compound & method & thermal conductivity [W/(cm K)] \\
\hline
C (Fd-3m, diamond, 298 K) & experiment & 20.9 \\